Values from experiment

- SbF5 (bridging F, average, for Sb-F): bond length (measured) 2.02 Å
- CsBi0.6La0.4Nb2O7 (Pmc21, powder, shortest of the Cs-O distances, for Cs-O, 298 K): bond length (measured) 3.063 Å
- Rb2MgSi5O12 (Ia-3d, powder, pollucite type, for Rb-O): bond length (measured) 3.29 Å
- CaMg(CO3)2 (R-3, dolomite, for C-O): bond length (measured) 1.287 Å
- SiO2 (α-cristobalite, for Si-O): bond length (measured) 1.61 Å
- La (P63/mmc, double hcp, shorter of two near-neighbour distances, for La-La, 298 K): bond length (measured) 3.739 Å
- Pr2Si2O7 (P21/c, α, shortest, Pr(2)-O(7), for Pr-O): bond length (measured) 2.25 Å
- NiCd5 (P-43m, NiCd5 type, primitive cubic gamma, shortest Cd(3)-Cd(3) distance, for Cd-Cd): bond length (measured) 2.679 Å